Laboratory data

compound & method & formation enthalpy [kJ/mol] \\
\hline
RbBr (cubic, 298 K) & experiment & -394 \\
CaO (cubic, 298 K) & experiment & -635 \\
KIO4 (298 K) & experiment & -467 \\
RbCN (298.15 K) & experiment & -117 \\
V5Si3 (298 K) & experiment & -400 \\
Zn3(PO4)2 (298 K) & experiment & -2890 \\
SiO2 (crII, crystalline, low-temperature phase, 298.15 K) & experiment & -911 \\
PbSO4 (orthorhombic, 298 K) & experiment & -920 \\
WO2.9 (298 K) & experiment & -820 \\
K2UO4 (298.15 K) & experiment & -1920 \\
MnF2 (rutile type, 298 K) & experiment & -791 \\
NaH & experiment & -56 \\